Experimental results

Experiments find that GaP (theoretical density) has a density of 4.13 g/cm³.
Experiment gives K3Rh(NO2)6 (Fm-3) a density of 2.744 g/cm³.
Experiments find that (NH4)2SO4 (Pnma, mascagnite) has a density of 1.768 g/cm³.
Experiments find that AuSn (P63/mmc, δ, NiAs type) has a density of 11.74 g/cm³.
Experiments find that KCl (Fm-3m, sylvite, specific gravity) has a density of 2 g/cm³.
Experiments find that Ga2Te3 (F-43m, sphalerite) has a density of 5.75 g/cm³.
Experiments find that Ag2F has a density of 8.57 g/cm³.
Experiments find that Ag3AsS3 (R3c, proustite, given as specific gravity) has a density of 5.55 g/cm³.
Experiment gives LiFePO4 a density of 3.44 g/cm³.
Experiments find that Na21Mg(SO4)10Cl3 (d'ansite, synthetic) has a density of 2.58 g/cm³.
Experiment gives BaMoO4 (298 K) a density of 4.975 g/cm³.
Experiment gives Cu2O (cuprite, mineral, from specific gravity) a density of 6 g/cm³.
Experiments find that AgGaGe4Se10 (orthorhombic, calculated from X-ray cell) has a density of 4.741 g/cm³.
Experiment gives MnS2 (Pa-3, pyrite, 293 K) a density of 3.4835 g/cm³.
Experiments find that NdB6 (nominal MB6, borothermal reduction) has a density of 4.94 g/cm³.
Experiments find that MnFe2(PO4)2(OH)2(H2O)8 (P21/c, pseudolaueite, from X-ray cell) has a density of 2.51 g/cm³.
Experiments find that Ir(NH3)6Cl3 (288.65 K) has a density of 2.434 g/cm³.
Experiments find that Si3N4 has a density of 3.15 g/cm³.
Experiments find that Cu2CdSiS4 (low-temperature, orthorhombic) has a density of 4.2621 g/cm³.
Experiment gives Mn3Al2Si3O12 (Ia-3d, garnet) a density of 4.199 g/cm³.
Experiments find that Pb2U5O17(H2O)4 (curite, 290 K) has a density of 7.192 g/cm³.
Experiment gives NaMn2Si3O8(OH) (serandite, natural, about 12% Ca on Mn site) a density of 3.33 g/cm³.
Experiment gives Cu2GeS3 a density of 4.36 g/cm³.
Experiment gives (NH4)5V3BP3O19(H2O) (triclinic, calculated from X-ray cell) a density of 2.066 g/cm³.
Experiments find that Te(OH)6 (Fd-3c, cubic) has a density of 3.158 g/cm³.
Experiment gives Ni5P2 a density of 7.28 g/cm³.
Experiment gives SrHgSnS4 (orthorhombic, calculated from X-ray cell) a density of 4.966 g/cm³.
Experiments find that Ta2Si (I4/mcm, C16) has a density of 13.54 g/cm³.
Experiments find that OsF6 (cubic) has a density of 4.1 g/cm³.
Experiments find that Al2O3 (α (sapphire)) has a density of 3.97 g/cm³.
Experiments find that Al2SiO5 (P-1, kyanite, specific gravity, natural mineral with 0.7% Fe2O3, 291.65 K) has a density of 3.656 g/cm³.
Experiments find that GaNH4(SO4)2(H2O)12 has a density of 1.78 g/cm³.